| formula | resistivity [μΩ cm], experimental |
|---|---|
| YBa2Cu3O7 (along b, 275 K) | 68 |
| Mn (α, well annealed, at least 99.99% pure, 700 K) | 153.6 |
| W (conductivity, rounded to integer) | 5.26 |
| Au2Al (orthorhombic) | 13.1 |
| U (orthorhombic) | 30 |
| YBa2Cu3O6.98 (film, c-oriented on MgO, oxygen content inferred from c, in the basal plane, 300 K) | 200 |
| Er (298 K) | 87 |
| Hf (iodide hafnium with 0.7% Zr, 273 K) | 32.7 |
| TaSi2 (P6222, CrSi2 type, along c, 298 K) | 20.2 |
| Mo (polycrystal, soft-annealed, 2273 K) | 60 |
| Ni0.700Fe0.300 (nominal composition, converted from wt%) | 19.95 |
| TiN (bulk, approximate) | 25 |
| Cu (annealed, 293 K) | 1.7 |
| Fe78Mo2B20 (amorphous, 300 K) | 163 |
| Ti3AlC2 (300 K) | 35.3 |
| TiC (cubic) | 52 |
| Co0.5Fe0.5 (polycrystal) | 10 |
| Pt (polycrystal, interconnect wire) | 10.6 |
| Pt0.826Rh0.174 (annealed) | 18.4 |
| Fe (773 K) | 53 |
| ZrC0.90 (298 K) | 96 |
| Ni0.468Fe0.532 (48 wt% Ni, magnetic field annealed) | 48 |
| Be (P63/mmc, α, hcp, in the basal plane, 298 K) | 3.13 |
| NbN | 58 |
| Fe (1073 K) | 105.5 |
| Er (polycrystal, 573.2 K) | 135 |
| Au (given as conductivity) | 2.15 |
| Ni (near 273 K (temperature printed as 237 K)) | 6.14 |
| Ir (273 K) | 4.69 |
| NbB2 (300 K) | 32 |
| Cd (conductivity, 83 K) | 1.98 |
| Al (873 K) | 10.4 |